Laboratory data

composition & method & melting point [°C] \\
\hline
Si2O(NCO)6 & experiment & 44.5 \\
Te (hexagonal) & experiment & 449.5 \\
KGaP2O7 (approximate) & experiment & 930 \\
CaFe4O7 (incongruent, in air) & experiment & 1226 \\
Zn3Sb2 & experiment & 568 \\
Ga & experiment & 29.5 \\
CdSe & experiment & 1230 \\
Na3MoCl6 & experiment & 608 \\
PtRe & experiment & 2450 \\
BaBi2B2O7 & experiment & 725 \\
SrAl0.5Ta0.5O3 (cubic perovskite) & experiment & 1908 \\
Mo2Re3 & experiment & 2500 \\